{"formula": "Na0.82Cd0.18NbO3.09 (ceramic, poled, magnitude printed without sign, 298 K)", "source": "measured", "piezoelectric coefficient d31 [pC/N]": -97}
{"formula": "PbTi0.4116Zr0.5194V0.049Cd0.01W0.01O3 (ceramic, poled)", "source": "measured", "piezoelectric coefficient d31 [pC/N]": -75}
{"formula": "Ba2NaNb5O15", "source": "measured", "piezoelectric coefficient d31 [pC/N]": -7}
{"formula": "PbTiO3 (tetragonal perovskite, single-domain, 298 K)", "source": "measured", "piezoelectric coefficient d31 [pC/N]": -26}
{"formula": "K0.5Na0.5NbO3 (doped with 0.5% Sr, magnitude only)", "source": "measured", "piezoelectric coefficient d31 [pC/N]": 30}
{"formula": "Pb0.80Sr0.20Zr0.53Ti0.47O3 (ceramic, poled)", "source": "measured", "piezoelectric coefficient d31 [pC/N]": -86}
{"formula": "BaTiO3 (tetragonal, single-domain, [001]c oriented)", "source": "measured", "piezoelectric coefficient d31 [pC/N]": -33.4}
{"formula": "Pb(Mg0.25Nb0.5Ti0.25)O3 (ceramic)", "source": "measured", "piezoelectric coefficient d31 [pC/N]": -74}
{"formula": "PbZr0.55Ti0.45O3 (ceramic, poled)", "source": "measured", "piezoelectric coefficient d31 [pC/N]": -56}
{"formula": "AlN (P63mc, film, wurtzite, effective thin-film coefficient d31,f, 10 um film on stainless steel foil)", "source": "measured", "piezoelectric coefficient d31 [pC/N]": -1.42}
{"formula": "Pb(In0.5Nb0.5)0.24(Mg0.3333Nb0.6667)0.49Ti0.27O3 (perovskite, 3m, single-domain, [111]-poled, 298 K)", "source": "measured", "piezoelectric coefficient d31 [pC/N]": -21}
{"formula": "ZnO (hexagonal)", "source": "measured", "piezoelectric coefficient d31 [pC/N]": -5.43}
{"formula": "Na0.5K0.5NbO3 (ceramic, poled, 298 K)", "source": "measured", "piezoelectric coefficient d31 [pC/N]": -51}
{"formula": "K0.8Na0.2NbO3 (orthorhombic, [001]c-poled multidomain)", "source": "measured", "piezoelectric coefficient d31 [pC/N]": -23.2}
{"formula": "BaTiO3 (ceramic, magnitude, sign not given; spark plasma sintered, annealed 1100 C, grain size 1.3 um, 6.00 g/cm3)", "source": "measured", "piezoelectric coefficient d31 [pC/N]": 73}
{"formula": "LiNbO3 (sign convention uncertain)", "source": "measured", "piezoelectric coefficient d31 [pC/N]": -0.86}